- Al2SiO4F2 (topaz, natural Brazil topaz, some OH may replace F, along c, 357.5 K): thermal conductivity (measured) 0.16 W/(cm K)
- Zn (purity at least 99.9%, 3 K): thermal conductivity (measured) 56 W/(cm K)
- Ge (doped, conductivity 1000 S/cm, 298 K): thermal conductivity (measured) 0.64 W/(cm K)
- HgTe (F-43m, zincblende, 300 K): thermal conductivity (measured) 0.031 W/(cm K)
- C (Fd-3m, diamond, type I, unirradiated, 320 K): thermal conductivity (measured) 7.6 W/(cm K)
- Mo (bcc, 1773 K): thermal conductivity (measured) 0.88 W/(cm K)
- AlP (near-intrinsic, 300 K): thermal conductivity (measured) 0.9 W/(cm K)
- Si (p-type, 1.0e13 cm-3 B, peak value, 22 K): thermal conductivity (measured) 48 W/(cm K)
- Ag (purity at least 99.9%, 1200 K): thermal conductivity (measured) 3.6 W/(cm K)
- ThO2 (298.15 K): thermal conductivity (measured) 0.13 W/(cm K)
- Na0.804WO3 (first run, along [100], 381 K): thermal conductivity (measured) 0.16 W/(cm K)
- Zn (P63/mmc, hcp, along a): thermal conductivity (measured) 1.2 W/(cm K)
- Al2O3 (R-3c, α (corundum, sapphire), 298 K): thermal conductivity (measured) 0.43 W/(cm K)
- Cu (polycrystal, 73 K): thermal conductivity (measured) 5.7 W/(cm K)
- Mo (1273 K): thermal conductivity (measured) 0.99 W/(cm K)
- Ge (diamond): thermal conductivity (measured) 0.6 W/(cm K)
- Bi2(SnO3)3 (ceramic, sample density 7.60 g/cm3, 412.1 K): thermal conductivity (measured) 0.029 W/(cm K)
- SiC (6H, anisotropic): thermal conductivity (measured) 4.9 W/(cm K)
- SiC (P63mc, 6H, doping 1e17 cm-3, 293 K): thermal conductivity (measured) 4.9 W/(cm K)
- PtSb2 (p-type sample, intrinsic range, 300 K): thermal conductivity (measured) 0.39 W/(cm K)
- Ag0.397Pd0.603 (polycrystal, annealed): thermal conductivity (measured) 0.3 W/(cm K)
- Cu (purity at least 99.9%, 1100 K): thermal conductivity (measured) 3.5 W/(cm K)
- C (graphite, pyrolytic graphite, along c, 800 K): thermal conductivity (measured) 0.02 W/(cm K)
- W (technically pure, 298 K): thermal conductivity (measured) 1.7 W/(cm K)
- NaCl (195 K): thermal conductivity (measured) 0.12 W/(cm K)
- C (Fd-3m, diamond, type IIa, maximum against temperature, 83 K): thermal conductivity (measured) 120 W/(cm K)
- C (Fd-3m, diamond, synthetic type IIA, 4.54% C13, 298 K): thermal conductivity (measured) 14 W/(cm K)
- SiC (P63mc, 2e+18 carriers per cm³, 4H, n-type, along c, 373 K): thermal conductivity (measured) 2.5 W/(cm K)
- Ta (1973 K): thermal conductivity (measured) 0.64 W/(cm K)
- Cu (purity at least 99.9%, 70 K): thermal conductivity (measured) 6.7 W/(cm K)
- Al (purity at least 99.9%, 25 K): thermal conductivity (measured) 40 W/(cm K)
- Al2O3 (ceramic, 99 wt% Al2O3, 573 K): thermal conductivity (measured) 0.16 W/(cm K)